Band gap
- CePd2Ga: 0 eV
- AsPd5: 0 eV